Measured properties

[measured] Ca0.75Y0.25F2.25 (minimum versus composition, x about 0.25, for F): activation energy of ionic conduction = 0.75 eV
[measured] Ta2O5 (1173 to 1673 K): activation energy of ionic conduction = 1.8 eV
[measured] Na0.40Bi0.60F2.20 (for F): activation energy of ionic conduction = 0.46 eV
[measured] KSCN (293 to 393 K): activation energy of ionic conduction = 1.3 eV
[measured] AgAl11O17 (β-alumina, for Ag, in the basal plane): activation energy of ionic conduction = 0.18 eV
[measured] Na3Zr2(SiO4)2(PO4) (ceramic, NASICON-type, for Na): activation energy of ionic conduction = 0.29 eV
[measured] Sr0.95Eu0.05Bi2Ta2O9 (ceramic, intrinsic region, for O, 573 to 973 K): activation energy of ionic conduction = 0.96 eV
[measured] CeO2 (Fm-3m, polycrystal, fluorite, extrinsic, Y2O3-doped, grain interior, defect association range, for O): activation energy of ionic conduction = 0.955 eV
[measured] (ZrO2)0.92(Y2O3)0.08 (ceramic, from resistivity Arrhenius fit without T prefactor, below 500 C, for O): activation energy of ionic conduction = 1.2 eV
[measured] (NH4)2SO4 (from sigma = A exp(-E/kT), for H, 200 to 500 K): activation energy of ionic conduction = 0.76 eV
[measured] LiAgSO4 (bcc, high-temperature phase, from sigma*T, Li and Ag both mobile): activation energy of ionic conduction = 0.4 eV
[measured] CaF2 (833 to 1273 K): activation energy of ionic conduction = 2.04 eV